Measured properties

According to lab measurements, KOsO3N (2p3/2, charging-corrected, relative to vacuum, for K) has a core-level binding energy of 297.7 eV.

According to lab measurements, KAl3Si3O10(OH)2 (muscovite, 2p, for Si) has a core-level binding energy of 102.36 eV.

In the laboratory, TiC (film, Ti 2p3/2, nanocrystalline TiC in sputtered Ti-C coating, for Ti, 298 K) shows a core-level binding energy of 454.9 eV.

According to lab measurements, Ru (M3 edge (3p3/2), for Ru) has a core-level binding energy of 461.4 eV.